Experimental results

[experimental] GdFeO3 (Gd nuclear ground state, for Gd): quadrupole splitting = 2.73 mm/s
[experimental] ScTaTe6O16 (for Te, 80 K): quadrupole splitting = 7.32 mm/s
[experimental] Li3Fe(CN)6(H2O)4 (for Fe): quadrupole splitting = 0.29 mm/s
[experimental] Gd2Fe14C (16k1 site, for Fe, 4.2 K): quadrupole splitting = 0.09 mm/s
[experimental] Fe6(OH)12SO4 (green rust two, GR2(SO4), Fe(III) site D3; interlayer water omitted from formula, for Fe, 78 K): quadrupole splitting = 0.44 mm/s
[experimental] Fe2TiO5 (powder, pseudobrookite, orthorhombic, 4c site, prepared at 800 °C for 20 h, for Fe, 298 K): quadrupole splitting = 0.54 mm/s
[experimental] SrFe3Cr9O19 (12k site, paramagnetic, for Fe, 467 K): quadrupole splitting = 0.87 mm/s
[experimental] Fe6(OH)12CO3(H2O)3 (carbonate green rust, Fe(II) doublet D1, for Fe, 298 K): quadrupole splitting = 2.51 mm/s
[experimental] Fe3(PO4)2(H2O)8 (site with 1.23 mm/s isomer shift, for Fe, 298 K): quadrupole splitting = 2.98 mm/s
[experimental] FeCO3 (siderite, for Fe): quadrupole splitting = 1.78 mm/s
[experimental] FeOOH (β (akaganéite), octahedral Fe3+, 61% component, for Fe, 298 K): quadrupole splitting = 0.55 mm/s
[experimental] OsO2 (189Os 69.6 keV line, as eQVzz/4, asymmetry taken as zero, for Os): quadrupole splitting = 1.99 mm/s
[experimental] Nd2Fe11.96Si2.04B (16k2 site, for Fe, 85 K): quadrupole splitting = 0.296 mm/s
[experimental] MgFeSiO4 (Pnma, powder, olivine, Fe2+ at M1, annealed at 650 C, for Fe, 573 K): quadrupole splitting = 2.17 mm/s
[experimental] La0.8Sr0.2Mn0.8Fe0.2O3 (powder, paramagnetic Fe3+ doublet, 49% abundance, for Fe, 150 K): quadrupole splitting = 0.23 mm/s
[experimental] Fe2O3 (R-3c, powder, α, 2ε in magnetically split spectrum; annealed at 923 K, for Fe, 298 K): quadrupole splitting = 0.24 mm/s